formula	thermal conductivity (experimental) [W/(m K)]
Sn (pure, 123.15 K)	79.084
SiO2 (amorphous, vitreous silica, 100 K)	0.674